Measured properties

compound	unit cell (measured)
HfSiSe (tetragonal)	a = 3.63 Å, c = 8.32 Å
PtTe (R-3m, ZrCl type, monoclinic structure described in idealised rhombohedral symmetry, hexagonal axes)	a = 3.96 Å, c = 19.98 Å
CaDy0.5Nb0.5O3 (monoclinic perovskite)	a = 4.03 Å, b = 4.03 Å, c = 4.03 Å
Lu2Ti2O7 (Fd-3m, cubic pyrochlore)	a = 10.02 Å
MgSiO3 (perovskite, 300 K)	c = 6.9 Å
Na2Ca2Si3O9 (trigonal)	a = 10.48 Å, c = 13.19 Å
TlBa2Ca2Cu3O9 (P4/mmm, Tl-1223)	a = 3.8 Å, c = 15.9 Å
Co(NH3)5(H2O)(SO4)I (K2PtCl6 type)	a = 10.62 Å
FeAsS (arsenopyrite, natural crystal, slightly As-rich)	b = 5.66 Å
ZnAl2S4 (Fd-3m, α, spinel)	a = 10.01 Å
RbVF4(H2O)2 (B2/b setting, unique axis c, gamma 124.04 deg)	a = 11.92 Å, b = 9.11 Å, c = 6.34 Å
LaFeAsO	a = 4.04 Å, c = 8.74 Å
(NH4)2PtCl4 (P4/mmm, tetragonal)	a = 7.15 Å, c = 4.32 Å
AgInP2O7 (monoclinic)	a = 7.49 Å, b = 8.26 Å, c = 9.84 Å
Pd2Zn3 (Pm-3m, β1, B2, phase stable above about 600 C)	a = 3.05 Å
Fe2O3 (R-3c, rhombohedral)	a = 5.03 Å, c = 13.75 Å
Gd (P63/mmc, hcp, 106 K)	a = 3.63 Å, c = 5.8 Å
Rb4P4O12(H2O)4 (P41)	a = 9.16 Å, c = 21.36 Å
AgNO2 (orthorhombic)	a = 3.53 Å, b = 6.17 Å, c = 5.18 Å
Ag2PbGeS4 (orthorhombic)	c = 6.77 Å
DyBa2Cu3O7 (orthorhombic 123)	b = 3.89 Å
Tl2Pt5S6	a = 6.97 Å, b = 6.94 Å, c = 11.09 Å
TiCu2 (VAu2 type)	a = 4.38 Å
PrPd2Ge (YPd2Si type)	a = 7.62 Å, b = 6.99 Å, c = 5.74 Å
B3N3Cl6 (R3)	a = 8.84 Å, c = 10.31 Å
Yb (Im-3m, β, bcc, high-temperature phase)	a = 4.44 Å
Mo2B5 (rhombohedral, hexagonal axes; Mo-rich, about 68.2-70 at.% B)	a = 3.01 Å, c = 20.93 Å
TmOBr	a = 3.81 Å, c = 8.29 Å
LaF3 (P63/mcm)	c = 7.35 Å
Ca5(PO4)3(OH) (P63/m, powder, hydroxyapatite, precipitated, calcined at 450 C)	a = 9.42 Å, c = 6.88 Å
AgAsMg (cubic fluorite-like)	a = 6.24 Å
Li0.135Ni0.865O1.097 (NaCl-type, 298 K)	a = 4.14 Å